- CaMg(CO3)2 (dolomite, mean over range, 291 to 320 K): heat capacity (measured) 159 J/(mol K)
- W (bcc, room temperature or 0-100 C mean): heat capacity (measured) 26 J/(mol K)